compound	Schottky barrier for electrons (experimental) [eV]
GaN (P63mc, (000-1) face, wurtzite, n-type, N-polar, effective barrier, with Pt)	0.9
Si ((111) face, n-type, cleaved surface, with Au)	0.81
ZnO (n-type; average where reported values spread, with Au, 300 K)	0.65
Si (n-type ~2 ohm cm, sputtered Co, direct junction, with Co, 298 K)	0.64